formula & method & Debye temperature [K] \\
\hline
EuO (Fm-3m) & experiment & 350 \\
CuCl (300 K) & experiment & 240 \\
YNi4Al (polycrystal, calorimetric) & experiment & 449 \\
Gd (at T about half the Debye temperature, calorimetric) & experiment & 160 \\
Na (mean value fitted over temperature range, calorimetric, 50 to 240 K) & experiment & 172 \\
BN (P63/mmc, hexagonal, 300 K) & experiment & 323 \\
W & experiment & 400 \\
NbC0.98 (Fm-3m, B1 (NaCl type), calorimetric) & experiment & 604 \\
CaO (Fm-3m, rock salt, Hill average from single-crystal constants, elastic, 298 K) & experiment & 674 \\
Si (fitted to room-temperature data, calorimetric, 298 K) & experiment & 625 \\
Mg (from heat capacity at T near half the Debye temperature, calorimetric) & experiment & 330 \\
Sm (calorimetric) & experiment & 169 \\
Ti (Debye fit near T = 0.3 theta, calorimetric) & experiment & 355 \\
Ge (Fd-3m, diamond, 0 K) & experiment & 378 \\
Tm (P63/mmc, hcp, diffraction, 298 K) & experiment & 155 \\
Mg1.4Fe0.6SiO4 (γ (spinel), mean from high-temperature heat capacity, 350-700 K, calorimetric, 350 to 700 K) & experiment & 926 \\
AlN (298 K) & experiment & 1150 \\
Ta (measured at about half the Debye temperature) & experiment & 240 \\
SrF2 & experiment & 380 \\
W (low temperature limit) & experiment & 400 \\
F2 (solid, calorimetric) & experiment & 78 \\
GaP (300 K) & experiment & 445 \\
Al (Fm-3m, fcc, from elastic data, elastic) & experiment & 438 \\
RbCoF3 (Pm-3m, perovskite (cubic), from room-temperature elastic constants, Hill average, elastic, 295 K) & experiment & 397 \\